Values from experiment

- Sn: Poisson's ratio (experimental) 0.342